Reported measurements

formula	unit cell (lab-measured)
PdP2 (PdP2 type)	a = 6.21 Å, b = 5.86 Å, c = 5.87 Å